{"formula": "C (graphite)", "source": "measured", "cohesive energy [eV per atom]": 7.5}
{"formula": "LiBr (Fm-3m, NaCl structure)", "source": "measured", "cohesive energy [eV per atom]": 3.25}
{"formula": "Li (Im-3m, bcc)", "source": "measured", "cohesive energy [eV per atom]": 1.63}
{"formula": "Ag (standard enthalpy of sublimation)", "source": "measured", "cohesive energy [eV per atom]": 2.944}
{"formula": "Bi2S3", "source": "measured", "cohesive energy [eV per atom]": 2.89}
{"formula": "I (standard enthalpy of atomization, per I atom, from solid I2, not 0 K)", "source": "measured", "cohesive energy [eV per atom]": 1.114}
{"formula": "WF4", "source": "measured", "cohesive energy [eV per atom]": 4.93}
{"formula": "Br2 (solid)", "source": "measured", "cohesive energy [eV per atom]": 1.222}